Values from experiment

Task: give the experimental result for Cu5FeS4 (bornite, relative to metallic iron, for Fe, 77 K).
Answer: isomer shift 0.52 mm/s

Task: give the experimental result for FeCO3 (R-3c, siderite, relative to alpha-Fe, for Fe, 300 K).
Answer: isomer shift 1.23 mm/s

Q: What isomer shift has been measured for Sr2FeMoO6 (polycrystal, tetragonal double perovskite, against metallic iron; Fe neighbouring mis-site defect, annealed 1300 C, for Fe, 10 K)?
A: 0.6 mm/s.

Q: What isomer shift has been measured for La0.8Sr0.2Fe0.05Co0.95O3 (perovskite, against α-Fe at room temperature; oxygen-deficient O3-d, for Fe, 290 K)?
A: 0.32 mm/s.

Q: What isomer shift has been measured for Fe2O3 (maghemite, relative to stainless steel, for Fe, 300 K)?
A: 0.5 mm/s.

Q: What isomer shift has been measured for FeN0.111 (Fm-3m, austenite, vs alpha-Fe at room temperature; Fe with two nearest N and N in second shell (ordered-model fit), for Fe)?
A: 0.2 mm/s.

Q: What isomer shift has been measured for Fe0.0193WO3 (relative to Fe metal, for Fe, 300 K)?
A: 1.16 mm/s.

Q: What isomer shift has been measured for Lu2Fe14B (16k2 site, vs 57Co in Pd source, for Fe, 298 K)?
A: -0.32 mm/s.

Q: What isomer shift has been measured for Ba0.15La0.85CoO3 (relative to Fe metal; high-energy line, high-spin trivalent site, for Fe, 575 K)?
A: 0.39 mm/s.

Task: give the experimental result for TeO2 (against 125I/Cu, for Te, 82 K).
Answer: isomer shift 0.69 mm/s

Task: give the experimental result for FeN0.111 (Fm-3m, austenite, vs alpha-Fe at room temperature; Fe with one nearest N, none in second shell (ordered-model fit), for Fe).
Answer: isomer shift 0.2 mm/s

Q: What isomer shift has been measured for Y2Fe14B (8j1 site, vs 57Co in Pd source, for Fe, 298 K)?
A: -0.26 mm/s.

Task: give the experimental result for SmN (relative to 149Eu in EuF3 source, for Sm).
Answer: isomer shift 0.07 mm/s

Task: give the experimental result for ErRh1.1Sn3.6 (relative to CaSnO3, Sn(1) site, for Sn, 77 K).
Answer: isomer shift 1.53 mm/s

Task: give the experimental result for SrFeO3 (relative to Fe metal at 300 K, for Fe).
Answer: isomer shift 0 mm/s

Task: give the experimental result for NH4SnI3 (relative to SnO2, liquid nitrogen temperature, for Sn).
Answer: isomer shift 4.03 mm/s